Laboratory data

Researchers measured Mg (fitted to entropy at T, calorimetric, 200 K) and found that its Debye temperature is 322 K.